Laboratory data

compound & method & resistivity [μΩ cm] \\
\hline
Bi (293 K) & experiment & 125 \\
W (film, as-deposited sputtered film, about 0.1 um thick) & experiment & 12 \\